Experimental results

By experiment, one obtains for Si (at 269.5 nm) an extinction coefficient of 4.678. By experiment, one obtains for Si (film, at 632.8 nm, polycrystalline film, annealed at 1050 C) an extinction coefficient of 0.035. By experiment, one obtains for Fe (at 10000 nm, 292 K) an extinction coefficient of 25.6. Measurements on Zn (at 488 nm) yield an extinction coefficient of 4.85. By experiment, one obtains for PbTe (at 1550 nm) an extinction coefficient of 0.71. Measurements on PbSe (at 488 nm) yield an extinction coefficient of 3.64. By experiment, one obtains for Pt (at 589 nm) an extinction coefficient of 4.28. By experiment, one obtains for Ga (at 633 nm, labelled extraordinary ray) an extinction coefficient of 4.52.